Reported measurements

compound, source, diffusion prefactor D0 [cm²/s]
"U (gamma, for Nb, 1063 to 1375 K)", measured, 0.049
Si (for P), measured, 4
"Au (initial alloy 9.0 at% Ag, for Ag, 1123 to 1273 K)", measured, 0.029
"Fe (Im-3m, α (bcc), for Fe)", measured, 2.8